{"formula": "Mo2C", "source": "experimental", "density [g/cm³]": 9.18}
{"formula": "Ta3B4 (δ, orthorhombic, theoretical density from lattice)", "source": "experimental", "density [g/cm³]": 13.6}
{"formula": "SiC (moissanite, hexagonal)", "source": "experimental", "density [g/cm³]": 3.16}
{"formula": "CaHAsO4(H2O)2 (pharmacolite)", "source": "experimental", "density [g/cm³]": 2.68}
{"formula": "Sb (297.25 K)", "source": "experimental", "density [g/cm³]": 6.74}
{"formula": "TiO2 (rutile, specific gravity of mineral, rounded)", "source": "experimental", "density [g/cm³]": 4.2}
{"formula": "U2Al10Cu7 (R-3m, Th2Zn17 type)", "source": "experimental", "density [g/cm³]": 7}
{"formula": "FeSO4(H2O)7 (given as specific gravity)", "source": "experimental", "density [g/cm³]": 1.9}
{"formula": "BaFe18O27 (P63/mmc, W, 298 K)", "source": "experimental", "density [g/cm³]": 5.31}
{"formula": "MgF2", "source": "experimental", "density [g/cm³]": 3.15}
{"formula": "C (Fd-3m, diamond, at 273 or 293 K)", "source": "experimental", "density [g/cm³]": 3.52}
{"formula": "MoC (298 K)", "source": "experimental", "density [g/cm³]": 9.15}
{"formula": "Si3N4 (ceramic, commercial hot-pressed, nil porosity)", "source": "experimental", "density [g/cm³]": 3.19}
{"formula": "RbSmGeSe4 (orthorhombic, from X-ray cell)", "source": "experimental", "density [g/cm³]": 4.95}
{"formula": "Y5Si3 (P63/mcm, D8_8)", "source": "experimental", "density [g/cm³]": 4.5}
{"formula": "SiO2 (low tridymite)", "source": "experimental", "density [g/cm³]": 2.27}
{"formula": "Ca(Y0.5Nb0.5)O3 (perovskite-type)", "source": "experimental", "density [g/cm³]": 4.555}
{"formula": "Li3As (P63/mmc, Na3As type)", "source": "experimental", "density [g/cm³]": 2.42}
{"formula": "Zr (298 K)", "source": "experimental", "density [g/cm³]": 6.505}
{"formula": "Ba(Nd0.5Pa0.5)O3 (perovskite-type)", "source": "experimental", "density [g/cm³]": 7.17}
{"formula": "CaO (cubic, theoretical density)", "source": "experimental", "density [g/cm³]": 3.32}
{"formula": "Al6Si2O13 (mullite, discontinuous crystalline fibre)", "source": "experimental", "density [g/cm³]": 3.2}
{"formula": "Ca2Mg(PO4)2(H2O)2 (P-1, collinsite, measured specific gravity, may contain some Fe)", "source": "experimental", "density [g/cm³]": 2.99}
{"formula": "MgSiO3 (enstatite)", "source": "experimental", "density [g/cm³]": 3.175}